Laboratory data

K2Cu(CO3)2 (Fdd2) by measurement -> density 2.79 g/cm³